Experimental results

| compound | elastic constant C33 [GPa], measured |
|---|---|
| AlN (P63mc, film, wurtzite, c-axis oriented, dc magnetron sputtered on Si3N4/Si(100)) | 410 |